Laboratory data

By experiment, one obtains for Li2Mg3ZrO6 (ceramic, microwave frequency) a static permittivity of 13.

By experiment, one obtains for BaTiO3 (tetragonal, constant stress, engineered domains, domain size 100 um, along [111], 298 K) a static permittivity of 1980.

By experiment, one obtains for Ba2NaNb5O15 (constant stress (unclamped), along c, 298 K) a static permittivity of 51.

Measurements on GaP (F-43m, zincblende, 300 K) yield a static permittivity of 11.

Measurements on Ca(Gd0.5Ta0.5)O3 (ceramic, at microwave frequency) yield a static permittivity of 27.

Measurements on ZnO (unclamped, in the basal plane) yield a static permittivity of 8.7.

Measurements on Ba0.7Sr0.3TiO3 (ceramic, microwave frequency) yield a static permittivity of 2850.

By experiment, one obtains for Zr0.8Sn0.2TiO4 (ceramic, alpha-PbO2 type, at 7 GHz) a static permittivity of 38.

By experiment, one obtains for ZnS (β, 300 K) a static permittivity of 8.6.

Measurements on BaZrO3 (Pm-3m, cubic perovskite) yield a static permittivity of 43.

Measurements on AlN (film, clamped, eps33, sputtered on Si) yield a static permittivity of 10.

By experiment, one obtains for Bi0.3Pb0.7Fe0.3Ti0.7O3 (ceramic) a static permittivity of 500.

By experiment, one obtains for Bi0.47Na0.47Ba0.06TiO3 (film, eps33, at 10 or 100 kHz) a static permittivity of 105.

Measurements on Ca0.7Nd0.3Ti0.7Ga0.15Al0.15O3 (ceramic, at 8 GHz) yield a static permittivity of 45.

Measurements on Ca4.36Zn0.64Nb2TiO12 (ceramic, at 4.0 GHz) yield a static permittivity of 43.

By experiment, one obtains for LiNbO3 (trigonal, constant stress, along a) a static permittivity of 85.